[experimental] GaAs (n-type; average where reported values spread, with Pb, 300 K): Schottky barrier for electrons = 0.91 eV
[experimental] Si (n-type, back-sputtered surface, with PtSi, 300 K): Schottky barrier for electrons = 0.85 eV
[experimental] GaAs ((100) face, 1e+17 carriers per cm³, n-type, Te-doped, no interfacial oxide, with Al): Schottky barrier for electrons = 0.53 eV
[experimental] Si (n-type, after 550 C sintering, with Al): Schottky barrier for electrons = 0.9 eV
[experimental] SiC (P63mc, 9e+16 carriers per cm³, 6H, n-type, extrapolated to 0 K from 293-520 K, with Au): Schottky barrier for electrons = 1.6 eV
[experimental] Al0.21Ga0.79N (n-type, with Ni): Schottky barrier for electrons = 0.71 eV
[experimental] Si (with MnSi): Schottky barrier for electrons = 0.76 eV
[experimental] Si (1e+18 carriers per cm³, n-type, sputter cleaned before Nb deposition, with Nb): Schottky barrier for electrons = 0.41 eV